Reported measurements

- Fe7S8 (4C pyrrhotite): monoclinic angle β (lab-measured) 90 °
- AgPb18As25S56 (interliveingite, monoclinic): monoclinic angle β (lab-measured) 93 °
- K2(UO2)2O3: monoclinic angle β (lab-measured) 110 °
- Y3Fe27.4V1.6 (Nd3(Fe,Ti)29 type): monoclinic angle β (lab-measured) 97 °